{"formula": "Li5.5PS4.5Cl1.5 (F-43m, argyrodite, for Li)", "source": "measured", "activation energy of ionic conduction [eV]": 0.29}
{"formula": "LaF3 (approximate value, for F)", "source": "measured", "activation energy of ionic conduction [eV]": 0.45}
{"formula": "AgAl11O17 (β-alumina type, for Ag)", "source": "measured", "activation energy of ionic conduction [eV]": 0.18}
{"formula": "Ce0.8Sm0.2O1.9 (Fm-3m, ceramic, fluorite, bulk conductivity, low-temperature regime with vacancy ordering, for O, 473 to 823 K)", "source": "measured", "activation energy of ionic conduction [eV]": 0.88}